Laboratory data

## NaGd9(SiO4)6O2 (P63/m, powder, apatite)
Experimental results
unit cell: a = 9.419 Å, c = 6.878 Å

## PbEr2S4 (orthorhombic, CaFe2O4 type)
Experimental results
unit cell: a = 11.85 Å, b = 14.17 Å, c = 4 Å

## Mg3Si2O5(OH)4 (antigorite, natural serpentinite sample, orthorhombic six-layer cell)
Experimental results
unit cell: a = 5.292 Å

## HoTiO3 (orthorhombic)
Experimental results
unit cell: a = 5.339 Å, b = 5.665 Å, c = 7.626 Å

## Ce3Ni2B2N3 (tetragonal)
Experimental results
unit cell: a = 3.582 Å

## TiOSO4 (orthorhombic)
Experimental results
unit cell: a = 6.34 Å, b = 10.936 Å, c = 5.15 Å

## Zn (P63/mmc, hcp)
Experimental results
unit cell: a = 2.664 Å, c = 4.944 Å

## TlGaSe2 (monoclinic)
Experimental results
unit cell: a = 10.75 Å, b = 10.75 Å, c = 15.56 Å

## Se (A8 selenium type)
Experimental results
unit cell: a = 4.37 Å

## Cu0.951Zn0.049 (Fm-3m, fcc)
Experimental results
unit cell: a = 3.627 Å

## (CaO)3(Al2O3)(CaHBO3)(H2O)11.5 (monoclinic 2M polytype)
Experimental results
unit cell: a = 10.005 Å, c = 16.84 Å

## La0.64Ce1.02Pr0.09Nd0.25(CO3)3(H2O)4 (calkinsite, natural mineral, P2_122_1 setting)
Experimental results
unit cell: a = 9.57 Å, b = 12.65 Å, c = 8.94 Å

## Ti0.8O (I4/m, α-Ti1-xO (tetragonal), 298 K)
Experimental results
unit cell: a = 6.632 Å

## LiAlO2 (β, monoclinic)
Experimental results
unit cell: a = 8.147 Å, b = 7.941 Å, c = 6.303 Å

## FeAl2(PO4)2(OH)2(H2O)6 (vauxite)
Experimental results
unit cell: b = 11.599 Å

## Cu3As (domeykite, cubic)
Experimental results
unit cell: a = 9.619 Å